Experiment gives GdNi1.65Cu0.35 (Fd-3m, C15) a Curie temperature of 105 K.
Experiments find that Fe (bcc) has a Curie temperature of 1040 K.
Experiment gives Sm0.9Pr0.1Fe1.6Mn0.4 a Curie temperature of 536 K.
Experiments find that Co (crystal structure changes at 700 K) has a Curie temperature of 1390 K.